{"formula": "Mg (fibre or wire)", "source": "experimental", "density [g/cm³]": 1.8}
{"formula": "MnCO3 (R-3c, rhodochrosite, pure end-member, from graphical summary of data)", "source": "experimental", "density [g/cm³]": 3.7}
{"formula": "Al2O3 (corundum)", "source": "experimental", "density [g/cm³]": 4}
{"formula": "Fe (specific gravity at 60/60 F)", "source": "experimental", "density [g/cm³]": 7.9}
{"formula": "NiSi2 (Fm-3m, C1 (CaF2 type))", "source": "experimental", "density [g/cm³]": 4.8}
{"formula": "V2O3 (R-3c, corundum type)", "source": "experimental", "density [g/cm³]": 5}
{"formula": "Al2O3 (ceramic, given as specific gravity)", "source": "experimental", "density [g/cm³]": 3.9}
{"formula": "Y3Fe27.4V1.6H2.2 (C2/m, powder)", "source": "experimental", "density [g/cm³]": 7.2}
{"formula": "NaHS (given as specific gravity)", "source": "experimental", "density [g/cm³]": 1.8}
{"formula": "FeS (P-62c, troilite, X-ray density from cell, ideal FeS composition)", "source": "experimental", "density [g/cm³]": 4.8}
{"formula": "Nd0.01Ce0.08Zr0.91O1.995 (powder, tetragonal, theoretical density from lattice constants)", "source": "experimental", "density [g/cm³]": 6.2}
{"formula": "PBr5 (Pbcm, X-ray density)", "source": "experimental", "density [g/cm³]": 3.6}
{"formula": "NaOCN (298 K)", "source": "experimental", "density [g/cm³]": 1.9}
{"formula": "Ca2B5O8(OH)2Cl (Cc, hilgardite)", "source": "experimental", "density [g/cm³]": 2.7}
{"formula": "FeCl2 (R-3m, lawrencite)", "source": "experimental", "density [g/cm³]": 3.2}
{"formula": "Sb2O4 (cervantite)", "source": "experimental", "density [g/cm³]": 6.6}
{"formula": "MgWO4 (monoclinic)", "source": "experimental", "density [g/cm³]": 6.9}
{"formula": "ZrSiO4 (zircon, printed as specific gravity of mineral)", "source": "experimental", "density [g/cm³]": 4.7}
{"formula": "Dy3Al5O12 (Ia-3d, garnet)", "source": "experimental", "density [g/cm³]": 6.2}
{"formula": "KMgCl3(H2O)6 (carnallite)", "source": "experimental", "density [g/cm³]": 1.6}
{"formula": "Ni2SiO4 (Pnma, olivine, 298 K)", "source": "experimental", "density [g/cm³]": 4.9}
{"formula": "HfC (cubic, theoretical density)", "source": "experimental", "density [g/cm³]": 13}
{"formula": "SnTe (solid at the melting point)", "source": "experimental", "density [g/cm³]": 6.2}
{"formula": "Na2Si2O5 (P21/c, β)", "source": "experimental", "density [g/cm³]": 2.6}
{"formula": "PbO2 (P42/mnm, plattnerite, natural mineral)", "source": "experimental", "density [g/cm³]": 9.4}
{"formula": "TlHgSb4S7 (vaughanite, calculated from X-ray cell)", "source": "experimental", "density [g/cm³]": 5.6}
{"formula": "ZnSO4(H2O)1 (monoclinic)", "source": "experimental", "density [g/cm³]": 3.2}
{"formula": "KAl2(AlSi3O10)(OH)2 (muscovite)", "source": "experimental", "density [g/cm³]": 2.8}
{"formula": "Sr2GeSe4 (orthorhombic, calculated from lattice parameters)", "source": "experimental", "density [g/cm³]": 4.7}
{"formula": "La (α, hexagonal, 293 K)", "source": "experimental", "density [g/cm³]": 6.2}
{"formula": "La (α (hcp'), 298 K)", "source": "experimental", "density [g/cm³]": 6.2}
{"formula": "CaF2 (Fm-3m, fluorite, bulk density, 293 K)", "source": "experimental", "density [g/cm³]": 3.2}